Researchers measured MgAl2O4 (Fd-3m, ceramic, spinel, at 1 MHz, 298 K) and found that its static permittivity is 7.5.

Researchers measured BaTi0.92Ga0.08O2.96 (P63/mmc, ceramic, hexagonal, 6H BaTiO3 type, microwave frequency, sintered in oxygen) and found that its static permittivity is 74.

Researchers measured Ba4.5La9Ti18O54 (ceramic, microwave frequency, hot-pressed) and found that its static permittivity is 110.

Researchers measured BeO (in the basal plane) and found that its static permittivity is 6.94.

Researchers measured Se and found that its static permittivity is 8.5.

When Yb2BaCu0.25Zn0.75O5 (ceramic, microwave frequency) is measured, the static permittivity is 14.9.

Researchers measured BaTiO3 (ceramic, made by oxalate co-precipitation, 298 K) and found that its static permittivity is 2000.

When HfO2 (film, 10 nm thick film, 298 K) is measured, the static permittivity is 17.

When KTaO3 (Pm-3m, cubic perovskite, 298 K) is measured, the static permittivity is 240.

Researchers measured ZnS (F-43m, zincblende, at about 100 MHz) and found that its static permittivity is 7.85.

Researchers measured Y2O3 and found that its static permittivity is 14.

When BaTiO3 (clamped, along c, 298 K) is measured, the static permittivity is 56.

Researchers measured ZnSe (F-43m, zincblende, 300 K) and found that its static permittivity is 9.2.

Researchers measured MnWO4 (tensor component 11, at 5-500 kHz, along a, 298 K) and found that its static permittivity is 19.3.

Researchers measured Ba(Nd0.9Bi0.1)2Ti4O12 (ceramic, microwave frequency) and found that its static permittivity is 93.

When ZnO (Z-cut longitudinal-wave transducer plate, along c) is measured, the static permittivity is 8.84.

When Al2O3 (at 100 Hz to 8 GHz, in the basal plane, 298 K) is measured, the static permittivity is 9.34.

Researchers measured PbZr0.2Ti0.8O3 (film, at 1 kHz, random orientation) and found that its static permittivity is 319.

Researchers measured Cu2O (cuprite, at 0.1 MHz, 298 K) and found that its static permittivity is 7.6.

Researchers measured Ba3La2Ti2Nb2O15 (ceramic, microwave frequency) and found that its static permittivity is 49.8.

When SiO2 (amorphous, fused quartz, low-frequency limit, wavelength above 10^4 cm) is measured, the static permittivity is 3.78.

When Al23O27N5 (radar frequency) is measured, the static permittivity is 9.3.

Researchers measured Ba0.7Sr0.3TiO3 (film, 200 nm thick film, Pt electrodes) and found that its static permittivity is 300.

Researchers measured BaTiO3 (tetragonal, [111]-poled multidomain, 50 um domains, constant stress, along [111], 298 K) and found that its static permittivity is 2117.

Researchers measured Ba3CaTa2O9 (ceramic, at 7 GHz) and found that its static permittivity is 30.

When KH2PO4 (constant stress (unclamped), along c) is measured, the static permittivity is 21.

Researchers measured Al2O3 (sapphire, approximate, microwave substrate value) and found that its static permittivity is 10.

Researchers measured C (Fd-3m, diamond, high-pressure diamond, at 1 MHz) and found that its static permittivity is 5.7.

When BaTiO3 (ceramic, hydrothermal powder, sintered at 1200 C, grain size 2.1 um, 293 K) is measured, the static permittivity is 3300.

When LiNbO3 (R3c, congruent composition, constant strain (clamped), in the basal plane) is measured, the static permittivity is 44.

Researchers measured LaMg0.5Sn0.5O3 (ceramic, microwave frequency) and found that its static permittivity is 20.

Researchers measured Ba0.5Sr0.5TiO3 (at 1 kHz) and found that its static permittivity is 1908.